Laboratory data

Experiment gives Ti0.926Co0.074 (for Ti, 1073 to 1723 K) a diffusion prefactor D0 of 0.079 cm²/s.

Experiment gives Al0.2529Ni0.7471 (polycrystal, for Ni, 1173 to 1573 K) a diffusion prefactor D0 of 1 cm²/s.

Experiment gives Pd (deuterium, for D, 218 to 233 K) a diffusion prefactor D0 of 0.0017 cm²/s.

Experiments find that Ni (for Nb) has a diffusion prefactor D0 of 0.0104 cm²/s.

Experiments find that Cu0.983In0.017 (polycrystal, for Cu, 1005 to 1145 K) has a diffusion prefactor D0 of 0.2 cm²/s.

Experiments find that Ag0.9345Cu0.0655 (for Ag, 973 to 1123 K) has a diffusion prefactor D0 of 0.51 cm²/s.

Experiment gives Ta (bcc, for Ta, 1261 to 2993 K) a diffusion prefactor D0 of 0.21 cm²/s.

Experiment gives Zr (β, high-energy term of two-exponential fit, for Ce, 1153 to 1873 K) a diffusion prefactor D0 of 42 cm²/s.

Experiment gives Nb (dilute, for N, 423 to 568 K) a diffusion prefactor D0 of 0.0086 cm²/s.

Experiment gives Ce (γ, for Ce, 801 to 965 K) a diffusion prefactor D0 of 0.55 cm²/s.

Experiments find that Mo (polycrystal, for W, 2093 to 2453 K) has a diffusion prefactor D0 of 140 cm²/s.

Experiments find that Ti (Im-3m, bcc, for Ti) has a diffusion prefactor D0 of 1.1 cm²/s.

Experiments find that SiO2 (amorphous, vitreous silica, diffusing as H2 molecules, for H) has a diffusion prefactor D0 of 9.6e-05 cm²/s.

Experiments find that Zr (Im-3m, polycrystal, β, first of two Arrhenius terms, for Mo, 1173 to 1908 K) has a diffusion prefactor D0 of 1.99e-06 cm²/s.

Experiment gives Nb0.5U0.5 (polycrystal, for Nb, 1473 to 1723 K) a diffusion prefactor D0 of 0.031 cm²/s.

Experiment gives GaP (diffusion from B face, for Au, 1373 to 1523 K) a diffusion prefactor D0 of 20 cm²/s.

Experiment gives NiO (bulk (lattice) diffusion, for Cr) a diffusion prefactor D0 of 0.0086 cm²/s.

Experiment gives Li (polycrystal, purity listed as 92.5%, for In, 353 to 448 K) a diffusion prefactor D0 of 0.39 cm²/s.

Experiment gives Si (vacancy mechanism, for As) a diffusion prefactor D0 of 22.9 cm²/s.

Experiments find that Zn (P63/mmc, hcp, average of parallel and perpendicular to c, for Zn) has a diffusion prefactor D0 of 0.4 cm²/s.

Experiment gives Ti (Im-3m, β, for Mo, 1673 to 1923 K) a diffusion prefactor D0 of 0.04 cm²/s.

Experiment gives Fe (Im-3m, bcc, interstitial diffusion, for C) a diffusion prefactor D0 of 0.004 cm²/s.

Experiment gives Fe (α, volume diffusion, for Co, 973 to 1123 K) a diffusion prefactor D0 of 0.4 cm²/s.

Experiments find that Re (P63/mmc, hcp, for C) has a diffusion prefactor D0 of 0.1 cm²/s.

Experiments find that Au0.95Pt0.05 (intrinsic diffusion in a concentration gradient, for Pt) has a diffusion prefactor D0 of 0.09 cm²/s.

Experiments find that Tl (Im-3m, bcc, for Ag) has a diffusion prefactor D0 of 0.042 cm²/s.

Experiment gives Zn (for Zn, along c, 593 to 688 K) a diffusion prefactor D0 of 0.13 cm²/s.

Experiment gives Ti (P63/mmc, α (hcp), for H) a diffusion prefactor D0 of 0.03 cm²/s.

Experiments find that AuZn (β', ordered, for Zn, 701 to 923 K) has a diffusion prefactor D0 of 1.93 cm²/s.

Experiments find that CdS (slow component, for Ag, 573 to 773 K) has a diffusion prefactor D0 of 25 cm²/s.

Experiment gives KCl (Fm-3m, NaCl type, for Cl, 773 to 1013 K) a diffusion prefactor D0 of 178 cm²/s.

Experiments find that Si (intrinsic diffusion, average of several experimental sources, for As) has a diffusion prefactor D0 of 31.65 cm²/s.